Laboratory data

composition & method & size of the conduction band offset [eV] \\
\hline
CdS (CdS buffer and ZnO window layer, with ZnO) & experiment & 0.4 \\
Al2O3 (film, on Si(100), from measured 3.23 eV barrier less Si gap 1.12 eV, with Si, Al2O3's edge is higher) & experiment & 2.11 \\